Reported measurements

- NH4H2PO4 (at 1060 nm, d14): second-harmonic coefficient (measured) 0.55 pm/V
- Li2SO4(H2O) (at 1064 nm, d23, relative to quartz d11): second-harmonic coefficient (measured) 0.29 pm/V
- K2S2O6 (at 694.3 nm, trigonal, d11): second-harmonic coefficient (measured) 0.087 pm/V
- KNbO3 (at 1064 nm, d15, sign uncertain): second-harmonic coefficient (measured) -11.3 pm/V